{"formula": "LiGaO2 (clamped, along c)", "source": "measured", "static permittivity": 8}
{"formula": "LiTaO3 (constant stress, in the basal plane)", "source": "measured", "static permittivity": 52}
{"formula": "NaNO2 (orthorhombic, eps22, constant stress, along Y)", "source": "measured", "static permittivity": 5.5}
{"formula": "CaGa2S4 (orthorhombic)", "source": "measured", "static permittivity": 15}
{"formula": "CdS (clamped, along c, 298 K)", "source": "measured", "static permittivity": 9.53}
{"formula": "KH2PO4 (at 39.6 GHz, along c, 298 K)", "source": "measured", "static permittivity": 19.6}
{"formula": "(Nd0.5La0.5)(Mg0.5Ti0.5)O3 (ceramic, microwave frequency, slight Mg excess)", "source": "measured", "static permittivity": 27.6}
{"formula": "K0.45Sr0.55La0.03Nb1.64O4.92 (tetragonal tungsten bronze, nominal melt composition, along c, 298 K)", "source": "measured", "static permittivity": 380}